Measured properties

Measurements on Yb2O3 (film, 4d multiplet, 4th of 5 peaks, surface oxide on Yb metal, for Yb) yield a core-level binding energy of 200.2 eV.